Reported measurements

- Ca(UO2)2(VO4)2(H2O)9 (at 589 nm, tyuyamunite, middle principal value): refractive index (experimental) 1.868
- MgF2 (at 1083 nm, in the basal plane, 292.65 K): refractive index (experimental) 1.3731